In the laboratory, CeFe3CoSb12 (filled skutterudite, 298 K) shows a thermal conductivity of 1.5 W/(m K).